Reported measurements

compound & method & cohesive energy [eV per atom] \\
\hline
C (graphite) & experiment & 7.4 \\